Na₂ZnGe₂Se₆ is characterized by a forbidden gap of 2.36 eV.

The forbidden gap in zinc tin trioxide amounts to approximately 3.5 eV.